{"formula": "PbS (for Cu, 373 to 673 K)", "source": "experimental", "activation energy of diffusion [eV]": 0.31}
{"formula": "Ge (for Li, 1023 to 1173 K)", "source": "experimental", "activation energy of diffusion [eV]": 0.465}
{"formula": "Te (for Se)", "source": "experimental", "activation energy of diffusion [eV]": 1.2402}
{"formula": "GaAs (for S)", "source": "experimental", "activation energy of diffusion [eV]": 2.6}